formula & method & unit cell \\
\hline
Bi2Sr2Nb2TiO12 (I4/mmm, Aurivillius, tetragonal) & experiment & a = 3.893 Å, c = 33.188 Å \\